Laboratory data

Task: give the experimental result for SnS2 (film, 2e+17 carriers per cm³, hexagonal).
Answer: electron mobility 51.5 cm²/(V s)

Task: give the experimental result for AlP (F-43m, zinc blende, intrinsic or lightly doped, 300 K).
Answer: electron mobility 80 cm²/(V s)

Task: give the experimental result for InN (F-43m, film, 2.2e+19 carriers per cm³, zincblende, optical mobility from plasmon broadening, using calculated effective mass).
Answer: electron mobility 720 cm²/(V s)

Q: What electron mobility has been measured for PbS (halite, 298 K)?
A: 800 cm²/(V s).

Task: give the experimental result for AlSb (F-43m, cubic ZnS, heavy-mass electrons, 300 K).
Answer: electron mobility 180 cm²/(V s)

Task: give the experimental result for ZnO (undoped, hydrothermal, ND-NA 8e13 cm-3, Hall).
Answer: electron mobility 200 cm²/(V s)

Task: give the experimental result for HgIn2Te4 (defect chalcopyrite, 298 K).
Answer: electron mobility 200 cm²/(V s)

Q: What electron mobility has been measured for ZnO (film, 1.2e+20 carriers per cm³, F-doped, 0.7 at.% F, ALD film on glass, Hall, 298 K)?
A: 25.04 cm²/(V s).

Q: What electron mobility has been measured for GaAs (n-type, ND 2.0e14, NA 4.0e13 cm-3, 77 K)?
A: 153000 cm²/(V s).

Task: give the experimental result for GaN (peak value over temperature, HVPE-grown, n-type, Hall).
Answer: electron mobility 7386 cm²/(V s)

Task: give the experimental result for SiC (P63mc, 1e+14 carriers per cm³, 4H, n-type, high-purity epitaxial layer, 298 K).
Answer: electron mobility 981 cm²/(V s)

Q: What electron mobility has been measured for InSb (approximate value, 300 K)?
A: 78000 cm²/(V s).

Q: What electron mobility has been measured for SnO2 (film, 2.9e+19 carriers per cm³, undoped, sprayed coating, grain-boundary limited, DC electrical, 298 K)?
A: 5.6 cm²/(V s).

Task: give the experimental result for GaAs (film, 6e+15 carriers per cm³, n-type, grown by chloride atomic layer epitaxy, carbon-compensated, 77 K).
Answer: electron mobility 16000 cm²/(V s)

Task: give the experimental result for SiC (P63mc, film, 5e+17 carriers per cm³, 6H, n-type epitaxial layer, As-doped, 298 K).
Answer: electron mobility 37 cm²/(V s)

Q: What electron mobility has been measured for ZnO (film, 8.8e+20 carriers per cm³, Si-doped, 8.0 at.%, Hall)?
A: 14.8 cm²/(V s).